## Ca4Fe14O25 (α, hexagonal)
Lab-measured results
unit cell: a = 6 Å, c = 95 Å